{"formula": "Si (approximate, rounded, transverse)", "source": "measured", "electron mass [m_e]": 0.2}
{"formula": "AlSb (minimum on [100] axis, liquid-helium temperature)", "source": "measured", "electron mass [m_e]": 0.39}
{"formula": "Ge (density-of-states, 300 K)", "source": "measured", "electron mass [m_e]": 0.56}
{"formula": "PbTe (Fm-3m, NaCl type, transverse, 300 K)", "source": "measured", "electron mass [m_e]": 0.02}
{"formula": "GaAs (density-of-states)", "source": "measured", "electron mass [m_e]": 0.068}
{"formula": "InAs (1.4e+17 carriers per cm³, n-type, 298 K)", "source": "measured", "electron mass [m_e]": 0.023}
{"formula": "ZnO", "source": "measured", "electron mass [m_e]": 0.26}
{"formula": "InP (average of magnetophonon measurements, 298 K)", "source": "measured", "electron mass [m_e]": 0.077}
{"formula": "HgSe (4e+18 carriers per cm³)", "source": "measured", "electron mass [m_e]": 0.044}
{"formula": "Si (conductivity (optical) mass, n-type doped with P, As or Sb)", "source": "measured", "electron mass [m_e]": 0.28}
{"formula": "KCl (polaron mass)", "source": "measured", "electron mass [m_e]": 0.92}
{"formula": "Cd2.7Zn0.3As2 (1.6e+18 carriers per cm³)", "source": "measured", "electron mass [m_e]": 0.035}
{"formula": "ZnSe (F-43m, zincblende)", "source": "measured", "electron mass [m_e]": 0.13}
{"formula": "Cd3As2 (amorphous, film, 6.6e+18 carriers per cm³, cyclotron mass, isotropic, average over samples, from 4.2 K and 20 K amplitudes, 4.2 K)", "source": "measured", "electron mass [m_e]": 0.1}
{"formula": "SiC (3C, n-type, longitudinal)", "source": "measured", "electron mass [m_e]": 0.67}
{"formula": "Ge (band curvature mass, transverse, 298 K)", "source": "measured", "electron mass [m_e]": 0.082}
{"formula": "C (diamond, transverse)", "source": "measured", "electron mass [m_e]": 0.28}
{"formula": "Ge (from low-temperature measurements, longitudinal)", "source": "measured", "electron mass [m_e]": 1.6}
{"formula": "CdO", "source": "measured", "electron mass [m_e]": 0.14}
{"formula": "Ge (conductivity average of longitudinal and transverse masses)", "source": "measured", "electron mass [m_e]": 0.12}
{"formula": "ZnSe (cubic)", "source": "measured", "electron mass [m_e]": 0.14}
{"formula": "InSb (Gamma valley)", "source": "measured", "electron mass [m_e]": 0.015}
{"formula": "GaN (F-43m, zincblende)", "source": "measured", "electron mass [m_e]": 0.15}
{"formula": "Cd2SnO4 (film, degenerate n-type, sputtered, 298 K)", "source": "measured", "electron mass [m_e]": 0.34}